Ba0.5Sr0.5Nb2O6 has a 3.4 eV gap. The gap in strontium sulfide amounts to 4.1 eV. For SrPt3P, the gap is zero. For SrRu4Sb12, the gap is zero.